Reported measurements

In the laboratory, Li (hexagonal, to closest atom in basal plane, for Li-Li) shows a bond length of 3.11 Å.